Laboratory data

Experiment gives Ti (commercially pure (TA2)) a density of 4.51 g/cm³.
Experiment gives SiC (beta, CVD, 298 K) a density of 3.21 g/cm³.
Experiment gives Li2SeO4(H2O) (monoclinic) a density of 2.56 g/cm³.
Experiments find that GdN (cubic, 298 K) has a density of 9.1 g/cm³.
Experiment gives CdSnP2 (I-42d, chalcopyrite, from lattice constants) a density of 4.86 g/cm³.
Experiments find that Mn5(AsO4)2(OH)4 (arsenoklasite, specific gravity of natural mineral) has a density of 4.16 g/cm³.
Experiment gives Mn3(OH)2(B(OH)4)(PO4) (Pnma, seamanite, calculated from unit cell) a density of 3.132 g/cm³.
Experiments find that KFeS2 has a density of 2.56 g/cm³.